RbHgSbSe3 is known to have a band gap of 1.75 eV.

SbTa3 has no band gap: it is a metal.